Laboratory data

compound & method & bulk plasmon energy [eV] \\
\hline
Si (clean (111)-2x1 surface) & experiment & 16.5 \\
C (graphite, pi+sigma plasmon, approximate, peak of energy loss function) & experiment & 25 \\
Be (peak of -Im(1/eps) at q = 0) & experiment & 18.4 \\
Al2O3 (film, plasmon-dominated loss, oxide grown on Al) & experiment & 24 \\